By experiment, one obtains for SbSI a formation enthalpy of -25 kcal/mol.

By experiment, one obtains for NaBr (Fm-3m, NaCl type, 298 K) a formation enthalpy of -86 kcal/mol.

By experiment, one obtains for ThN (298 K) a formation enthalpy of -94 kcal/mol.

Measurements on FeSi (298 K) yield a formation enthalpy of -19 kcal/mol.